Values from experiment

## Fe (approximate, magnetically ordered state)
Measured results
saturation moment per atom: 2.2 μB

## Pr2Fe6Co8B (powder, extrapolated to 1/H = 0, 77 K)
Measured results
saturation moment per atom: 1.78 μB

## Zn0.7Ge0.3Ni0.6Fe1.4O4 (spinel, 298 K)
Measured results
saturation moment per atom: 0.174 μB

## Pr2Fe14B (at 1 T, 4.2 K)
Measured results
saturation moment per atom: 2.21 μB

## Fe2VO4 (Fd-3m, spinel, at 11 kG, 4.2 K)
Measured results
saturation moment per atom: 0.103 μB

## URhGe
Measured results
saturation moment per atom: 0.17 μB

## Sr2FeMoO6 (P4/mmm, double perovskite, low temperature, reduced by Fe/Mo antisite defects)
Measured results
saturation moment per atom: 0.36 μB

## BaFe18O27 (W-type hexaferrite)
Measured results
saturation moment per atom: 0.596 μB

## Er0.8Pr1.2Co13Mn4 (4.2 K)
Measured results
saturation moment per atom: 0.9821 μB

## MnFe2O4 (Fd-3m, polycrystal, spinel, slowly cooled and annealed, 4.2 K)
Measured results
saturation moment per atom: 0.659 μB

## CuFe2O4 (spinel, quenched from 1000 C, partly inverse cation distribution)
Measured results
saturation moment per atom: 0.366 μB

## La0.9Ba0.1Mn0.9Ti0.1O3 (printed per Mn atom, 4.2 K)
Measured results
saturation moment per atom: 0.117 μB

## MgFe2O4 (Fd-3m, spinel, slowly cooled)
Measured results
saturation moment per atom: 0.103 μB

## Co0.8Zn0.2Fe2O4
Measured results
saturation moment per atom: 0.657 μB

## NdGdFe16Co (R-3m, powder, Th2Zn17 type, 300 K)
Measured results
saturation moment per atom: 1.555 μB

## MnSb (P63/mmc, NiAs type)
Measured results
saturation moment per atom: 1.76 μB